Laboratory data

- PdO (P42/mmc, tetragonal, along c, 293 to 1023 K): linear thermal expansion coefficient (measured) 7.7 10⁻⁶/K
- SiC (6H): linear thermal expansion coefficient (measured) 4.3 10⁻⁶/K
- Al2O3 (sapphire, along c): linear thermal expansion coefficient (measured) 6.6 10⁻⁶/K
- SiO2 (amorphous, mean linear, 273 to 1273 K): linear thermal expansion coefficient (measured) 0.5 10⁻⁶/K
- Tm2O3 (approximate, one value for several rare-earth oxides, 933 to 1803 K): linear thermal expansion coefficient (measured) 9.4 10⁻⁶/K
- GaN (wurtzite, along a): linear thermal expansion coefficient (measured) 5.59 10⁻⁶/K
- H2O (ice, temperature not stated for ice): linear thermal expansion coefficient (measured) 52 10⁻⁶/K
- WC (1073 K): linear thermal expansion coefficient (measured) 4.8 10⁻⁶/K
- La (293 K): linear thermal expansion coefficient (measured) 5.2 10⁻⁶/K
- Ga (orthorhombic, along a): linear thermal expansion coefficient (measured) 16.5 10⁻⁶/K
- Fe (Fm-3m, gamma (fcc), 99.9+% purity, 1189 to 1661 K): linear thermal expansion coefficient (measured) 23.04 10⁻⁶/K
- SrZrO3 (mean value): linear thermal expansion coefficient (measured) 10.9 10⁻⁶/K
- W (293 to 1648 K): linear thermal expansion coefficient (measured) 5.8 10⁻⁶/K
- Ti0.512Al0.483Cr0.005 (TiAl alloy with 0.5% Cr): linear thermal expansion coefficient (measured) 11.6 10⁻⁶/K
- La: linear thermal expansion coefficient (measured) 5.8 10⁻⁶/K
- W (293 to 1273 K): linear thermal expansion coefficient (measured) 4 10⁻⁶/K